Laboratory data

Task: give the experimental result for Cr0.141Fe0.859 (polycrystal, bcc, for Ni).
Answer: activation energy of diffusion 237 kJ/mol

Q: What activation energy of diffusion has been measured for Ge (for Ge)?
A: 309 kJ/mol.

Task: give the experimental result for Au (polycrystal, for Sn, 970 to 1268 K).
Answer: activation energy of diffusion 143 kJ/mol

Q: What activation energy of diffusion has been measured for Ag0.0039TaS2 (apparent (chemical) diffusion, intercalated Ag, for Ag, 321 to 365 K)?
A: 48 kJ/mol.

Task: give the experimental result for Pt (for Pt, 1523 to 2000 K).
Answer: activation energy of diffusion 282 kJ/mol

Task: give the experimental result for Al (Fm-3m, fcc, for Al).
Answer: activation energy of diffusion 135 kJ/mol

Task: give the experimental result for Al0.45Li0.50In0.05 (for Li, 300 to 353 K).
Answer: activation energy of diffusion 11 kJ/mol

Q: What activation energy of diffusion has been measured for Al0.972Zn0.028 (polycrystal, for Zn, 613 to 893 K)?
A: 117 kJ/mol.